Values from experiment

When SiO2 (amorphous, vitreous silica, from expansion, bulk sound velocity and Cp at atmospheric pressure) is measured, the Grüneisen parameter is 0.036. Researchers measured NaCl (Fm-3m, rock salt, from measured expansion, bulk modulus and heat capacity, 295 K) and found that its Grüneisen parameter is 1.6.